Measured properties

| composition | band gap [eV], experimental |
|---|---|
| Mg2Ge | 0.6 |
| LaAlO3 | 5.6 |
| Cu2O (direct, approximate) | 2.0 |
| Cu2CdSnS4 (I-42m, stannite, direct) | 1.29 |
| SiO2 (amorphous, approximate value, vitreous silica) | 9.0 |
| ZnIn2Te4 (I-4, indirect, photoconductivity) | 1.4 |
| Bi2Mo3O12 | 2.88 |
| CsCl | 8.0 |